Experimental results

Experiments find that BaZn1.5Fe16.5O27 (W-type hexagonal ferrite, 293 K) has a magnetic anisotropy constant of 0.21 MJ/m³.

Experiment gives Fe0.73Al0.27 (K1, ordered, 298 K) a magnetic anisotropy constant of -0.012 MJ/m³.

Experiments find that FePt (P4/mmm, film, L1_0, Fe/Fe30.5Pt69.5 multilayer annealed at 780 C) has a magnetic anisotropy constant of 3 MJ/m³.

Experiments find that Pr2Fe14B (298 K) has a magnetic anisotropy constant of 5.5 MJ/m³.

Experiments find that BaCoFe17O27 (W-type hexaferrite, 300 K) has a magnetic anisotropy constant of -0.12 MJ/m³.

Experiment gives MnBi (P63/mmc, polycrystal, NiAs type, Ku1, c-axes of grains aligned parallel) a magnetic anisotropy constant of 0.91 MJ/m³.

Experiments find that Y3Fe5O12 (ceramic, from single-crystal K1/Ms of 42.5 Oe, 298 K) has a magnetic anisotropy constant of -0.00059 MJ/m³.

Experiment gives MnFe2O4 (Fd-3m, spinel, K1, 293 K) a magnetic anisotropy constant of -0.0034 MJ/m³.

Experiment gives La0.7Sr0.3MnO3 (perovskite) a magnetic anisotropy constant of -0.002 MJ/m³.

Experiments find that Ni (cubic K1, 298 K) has a magnetic anisotropy constant of -0.005 MJ/m³.

Experiments find that Fe0.25Co0.25Ni0.50 (Fm-3m, fcc, K1; alloy percentages not stated as at.% or wt.%, 671 K) has a magnetic anisotropy constant of -0.00025 MJ/m³.

Experiments find that FePd (P4/mmm, film, L1_0, chemically ordered, uniaxial Ku) has a magnetic anisotropy constant of 1.03 MJ/m³.

Experiment gives La0.70Sr0.30MnO3 (rhombohedral) a magnetic anisotropy constant of -0.002 MJ/m³.

Experiments find that BaZnFe17O27 (W-type, uniaxial Ku1, 293 K) has a magnetic anisotropy constant of 0.24 MJ/m³.

Experiment gives Y3Co11B4 (K1, 4.2 K) a magnetic anisotropy constant of 3.1 MJ/m³.

Experiment gives Fe0.2Co0.15Ni0.65 (K1, 295 K) a magnetic anisotropy constant of 0.00091 MJ/m³.

Experiment gives Mn2Ga (I4/mmm, D0_22, 298 K) a magnetic anisotropy constant of 2.35 MJ/m³.

Experiment gives Mn2Sb (tetragonal, K1, 298 K) a magnetic anisotropy constant of 0.03 MJ/m³.

Experiments find that Ni47.4Mn30.9Ga16.0Fe4.9Cu0.8 (polycrystal, martensite, effective anisotropy of textured polycrystal, below single-crystal value, 10 K) has a magnetic anisotropy constant of 0.13 MJ/m³.

Experiment gives BaMnZnFe16O27 (W-type, K1, 293 K) a magnetic anisotropy constant of 0.19 MJ/m³.

Experiment gives Ni0.25Fe2.75O4 (K1, 293 K) a magnetic anisotropy constant of -0.0072 MJ/m³.

Experiments find that FePt (P4/mmm, L1_0, uniaxial Ku, approximate) has a magnetic anisotropy constant of 7 MJ/m³.

Experiment gives Ni (Fm-3m, fcc, 300 K) a magnetic anisotropy constant of -0.0045 MJ/m³.

Experiment gives Gd16Tb6Co78 (amorphous, film, uniaxial anisotropy constant Ku) a magnetic anisotropy constant of 0.04 MJ/m³.

Experiment gives BaFe12O19 (hexagonal, uniaxial Ku1, 298 K) a magnetic anisotropy constant of 0.33 MJ/m³.

Experiments find that Fe (K1, cubic, 298 K) has a magnetic anisotropy constant of 0.045 MJ/m³.

Experiments find that Bi0.2Ca2.8Fe3.6V1.4O12 (garnet, 293 K) has a magnetic anisotropy constant of -0.00011 MJ/m³.

Experiments find that BaFe18O27 (K1, hexagonal ferrite, 298 K) has a magnetic anisotropy constant of 0.3 MJ/m³.

Experiments find that Gd0.24Fe0.76 (amorphous, film, perpendicular uniaxial constant Ku, evaporated film, 298 K) has a magnetic anisotropy constant of 0.025 MJ/m³.

Experiments find that FeNi (L1_0, 298 K) has a magnetic anisotropy constant of 1.3 MJ/m³.

Experiment gives Fe0.7Co0.3 (293 K) a magnetic anisotropy constant of 0.0102 MJ/m³.

Experiments find that Sm0.6Gd0.4Co5 (298 K) has a magnetic anisotropy constant of 7.7 MJ/m³.